Experimental results

Na2MoTe4O12 | lab-measured | unit cell a = 17.341 Å, b = 5.826 Å, c = 11.268 Å
Nd2Fe16CoN3 (R-3m, powder, Th2Zn17 type, 298 K) | lab-measured | unit cell c = 12.4 Å
WC0.45 (P-31m, ε-W2C, trigonal, composition from chemical analysis) | lab-measured | unit cell a = 5.181 Å, c = 4.722 Å
BiSBr (orthorhombic) | lab-measured | unit cell a = 8.1 Å, b = 9.7 Å, c = 4 Å
LiInO2 (I41/amd, tetragonal, α-LiFeO2 type) | lab-measured | unit cell a = 4.316 Å, c = 9.347 Å
Al2TiO5 | lab-measured | unit cell a = 9.429 Å, b = 9.636 Å, c = 3.591 Å
CsBi4Te6 (monoclinic) | lab-measured | unit cell a = 51.92 Å, b = 4.402 Å, c = 14.512 Å
LaTl3 (hexagonal) | lab-measured | unit cell a = 3.45 Å, c = 5.52 Å
Bi2BaNb2O9 (I4/mmm, Aurivillius, tetragonal) | lab-measured | unit cell a = 3.939 Å, c = 25.636 Å
COS (F0_2, below 135 K) | lab-measured | unit cell a = 6.21 Å, c = 5.87 Å
OsP4 (r (CdP4 type), 298 K) | lab-measured | unit cell a = 4.694 Å, b = 4.683 Å, c = 7.096 Å
Al0.67((UO2)(PO4))2(H2O)15.5 (triclinic) | lab-measured | unit cell a = 7.002 Å, b = 13.712 Å, c = 14.024 Å
Cd2P3Cl (powder) | lab-measured | unit cell a = 7.969 Å, b = 8.984 Å, c = 7.554 Å
NaTaO3 (orthorhombic CdTiO3 type, Pc21n setting) | lab-measured | unit cell a = 5.494 Å, c = 5.513 Å
IrSb2 (monoclinic) | lab-measured | unit cell a = 6.6 Å, b = 6.5 Å, c = 6.7 Å
Ni1.2Co0.8SiO4 (powder, olivine) | lab-measured | unit cell a = 4.747 Å, b = 10.207 Å, c = 5.959 Å
CsIO3 (perovskite) | lab-measured | unit cell a = 4.669 Å
CsNO3 (Pa-3, I (cubic), high-temperature phase, above 154 C) | lab-measured | unit cell a = 8.98 Å
LaRh2Sn4 | lab-measured | unit cell a = 18.692 Å, b = 4.536 Å, c = 7.259 Å
Cs2ZrCl6 (Fm-3m, K2PtCl6 type (J1_1)) | lab-measured | unit cell a = 10.43 Å
CrB41 | lab-measured | unit cell a = 10.964 Å, c = 23.848 Å
PbTiO3 (tetragonal perovskite (E2_1)) | lab-measured | unit cell a = 3.9 Å, c = 4.14 Å
YbCrB4 (298 K) | lab-measured | unit cell a = 5.861 Å, b = 11.359 Å, c = 3.423 Å
TaC (fcc) | lab-measured | unit cell a = 4.445 Å